Experiment gives Bi a Young's modulus of 32 GPa. Experiment gives Pb a Young's modulus of 14.5 GPa. Experiments find that Fe82B18 (amorphous, in 100 Oe field, stress relieved at 620 K, 298 K) has a Young's modulus of 160 GPa. Experiments find that Al (annealed) has a Young's modulus of 68.5 GPa.